Laboratory data

CaP2O6 (at 589 nm, least principal value) by measurement -> refractive index 1.6
PbTe (infrared, over 3.5-40 um) by measurement -> refractive index 5.5
SiC (at 193.7 nm, hexagonal, in the basal plane) by measurement -> refractive index 4
CaSO4 (at 589.6 nm, soluble anhydrite, greatest principal value) by measurement -> refractive index 1.5
PbO (film, at 580 nm) by measurement -> refractive index 2.6
CuFe2(SO4)4(H2O)6 (P21/c, at 589 nm, ransomite, greatest principal value) by measurement -> refractive index 1.7
Te (trigonal, approximate, over 4 to 8 um, in the basal plane) by measurement -> refractive index 4.9
(UO3)2(V2O5)3(H2O)15 (at 589 nm, uvanite, middle principal value) by measurement -> refractive index 1.9
Si (at 2554 nm, 202 K) by measurement -> refractive index 3.4
FeO (at 589 nm, wuestite) by measurement -> refractive index 2.3
Sr (at 488 nm) by measurement -> refractive index 0.6
Mg4Fe3Si8O22(OH)2 (at 589 nm, cummingtonite, least principal value) by measurement -> refractive index 1.6
Na2TiSi4O11 (at 589 nm, narsarsukite, tetragonal) by measurement -> refractive index 1.6
Ge (mean over 2-12 um) by measurement -> refractive index 4
HKSi2O5 (at 589 nm, middle principal value) by measurement -> refractive index 1.5
Li2CaAl4(PO4)4(OH)4 (at 589 nm, bertossaite, greatest principal value) by measurement -> refractive index 1.6